Experimental results

formula, source, refractive index
"SiO2 (at 589 nm, low-tridymite, synthetic, greatest principal value)", measured, 1.5
"CsICl2 (at 589 nm, in the basal plane)", measured, 1.6
"ZrSiO4 (at 589 nm, zircon, along c)", measured, 2
"HgI2 (at 589 nm, least principal value)", measured, 2.5
"Y2O3 (ceramic, at 587.6 nm)", measured, 1.9
CsI (IR window material), measured, 1.7
"K2Ca(CO3)2 (R-3, at 589 nm, buetschliite, in the basal plane)", measured, 1.6
"B (polycrystal, at 450 nm, about 1000 ppm impurities, mainly carbon)", measured, 3.4
"GeO2 (amorphous, fused)", measured, 1.6
"SiO2 (P42/mnm, at 589 nm, stishovite, synthetic, along c)", measured, 1.8
"Mg2GeO4 (Pnma, at 589 nm, orthorhombic, greatest principal value)", measured, 1.8
"Na2CrO4(H2O)4 (at 589 nm, greatest principal value)", measured, 1.6
"CaSO4 (at 589 nm, soluble anhydrite, greatest principal value)", measured, 1.6
"Ta2O5 (film, at 550 nm, ion-beam-assisted deposition, unheated substrate)", measured, 2.1
"GaSb (F-43m, sphalerite, far infrared, below TO phonon (static), 298 K)", measured, 4
"NiSO3(H2O)6 (at 589 nm, in the basal plane)", measured, 1.6
PbO (massicot), measured, 2.5
"ZnS (film, at 550 nm)", measured, 2.3
"CaF2 (cubic, Eu-doped)", measured, 1.4
"CuGaS2 (at 10000 nm, in the basal plane)", measured, 2.4
"CaSO4 (at 589 nm, anhydrite (natural, orthorhombic), least principal value)", measured, 1.6
"Y2Si2O7 (at 589 nm, least principal value)", measured, 1.7
GaN, measured, 2.3
"Ca2(UO2)(CO3)3(H2O)10 (at 589 nm, uranothallite, middle principal value)", measured, 1.5